In the laboratory, Fe0.09Co0.19Ni0.11Rh0.27Ir0.33Zr2 (I4/mcm, CuAl2 type) shows a superconducting temperature of 7.8 K.